Measurements on Ni (printed as conductivity, 298 K) yield a resistivity of 6.85 μΩ cm.
By experiment, one obtains for Bi (soft, 273 K) a resistivity of 108 μΩ cm.
By experiment, one obtains for YBa2Cu3O7 (film, 500 A film on LaAlO3, Tc 91.4 K, in the basal plane, 295 K) a resistivity of 194 μΩ cm.
Measurements on Mg (printed as electrical conductivity, 273 K) yield a resistivity of 3.94 μΩ cm.
By experiment, one obtains for ZrB2 a resistivity of 10.4 μΩ cm.
By experiment, one obtains for Am (α, value at 4 K subtracted, 300 K) a resistivity of 67 μΩ cm.
By experiment, one obtains for CoSi2 (Fm-3m, CaF2 type, approximate value) a resistivity of 14 μΩ cm.
By experiment, one obtains for Zr25Nb60Si15 (amorphous) a resistivity of 220 μΩ cm.
By experiment, one obtains for Tc (hexagonal, electrical conductivity, 300 K) a resistivity of 22 μΩ cm.
Measurements on Sr (300 K) yield a resistivity of 13.5 μΩ cm.
Measurements on Pb (298 K) yield a resistivity of 21.1 μΩ cm.
By experiment, one obtains for W (technically pure, 293 K) a resistivity of 5.5 μΩ cm.